In the laboratory, SiO2 (amorphous, glass, glass at the glass transition, 1400.9 K) shows a thermal conductivity of 1.86 W/(m K).
According to lab measurements, Li (350 K) has a thermal conductivity of 82.8 W/(m K).